| formula | unit cell, lab-measured |
|---|---|
| BaNd0.5Nb0.5O3 (perovskite, cubic or pseudocubic cell) | a = 4.277 Å |
| PtSn2 (cubic) | a = 6.426 Å |
| Cu2.025Mn0.975SnSe4 (tetragonal) | a = 5.761 Å, c = 11.366 Å |
| Sr6C60 (bcc) | a = 10.975 Å |